## Be (polycrystal, commercial-purity grade I-70A)
Measured results
density: 1.85 g/cm³

## Ca2Fe5Si8O22(OH)2 (C2/m, ferrotremolite)
Measured results
density: 3.4 g/cm³

## P (red)
Measured results
density: 2.25 g/cm³

## Ag2ZnGeS4 (tetragonal, calculated from X-ray lattice parameters)
Measured results
density: 4.6799 g/cm³

## LuCl3
Measured results
density: 3.98 g/cm³

## Cu5Ge0.5S4 (calvertite, cubic, from X-ray cell)
Measured results
density: 5.239 g/cm³

## Na2SO4(H2O)10 (monoclinic, 298 K)
Measured results
density: 1.464 g/cm³

## AsI3 (298 K)
Measured results
density: 4.69 g/cm³

## EuB6
Measured results
density: 4.95 g/cm³

## Na2SO4(H2O)10 (specific gravity relative to water)
Measured results
density: 1.5 g/cm³

## (NO)2XeF8 (Pnma, X-ray density)
Measured results
density: 3.354 g/cm³

## Ta (773 K)
Measured results
density: 16.472 g/cm³

## Fe9(PO4)O8 (Cmmm, orthorhombic)
Measured results
density: 5.14 g/cm³

## Y3Al5O12 (Ce- or Pr-doped)
Measured results
density: 4.6 g/cm³

## MnSO4(H2O)1 (szmikite, specific gravity)
Measured results
density: 2.87 g/cm³

## BeAl2O4 (chrysoberyl, specific gravity of mineral)
Measured results
density: 3.7 g/cm³

## CsMnF4(H2O)2 (C2, monoclinic, C2)
Measured results
density: 3.2 g/cm³

## TeO2 (Pbca, tellurite, 298 K)
Measured results
density: 5.7514 g/cm³

## Pb3O4 (minium)
Measured results
density: 8.79 g/cm³

## Ga (R-3m, trigonal R-3m, metastable form, at its melting point)
Measured results
density: 6.21 g/cm³

## MnO2 (P42/mnm, pyrolusite)
Measured results
density: 5.203 g/cm³

## PbFCl (P4/nmm, matlockite, calculated from measured cell)
Measured results
density: 7.16 g/cm³

## W (metal wire or fibre)
Measured results
density: 19.3 g/cm³

## CaI2 (hexagonal)
Measured results
density: 3.96 g/cm³

## Pb3O4 (red lead, 288 K)
Measured results
density: 9.09 g/cm³

## Ca3(AsO4)2 (amorphous, 298 K)
Measured results
density: 3.62 g/cm³

## Al2O3 (R-3c, corundum, specific gravity, rounded)
Measured results
density: 4 g/cm³

## Cs4Ge4Se10 (monoclinic, calculated from X-ray cell)
Measured results
density: 4.26 g/cm³

## NaAlP2O7 (monoclinic)
Measured results
density: 3.103 g/cm³

## AgGaGe5Se12 (orthorhombic)
Measured results
density: 4.6886 g/cm³

## CaS (oldhamite, cubic)
Measured results
density: 2.59 g/cm³

## Ni (Fm-3m, fcc, calculated from unit cell)
Measured results
density: 8.91 g/cm³